Table 1. Forbidden gap of some solids
Material	Eg (eV)
Cu2HgGeS4	1.6
Ag2BaSiS4	2.2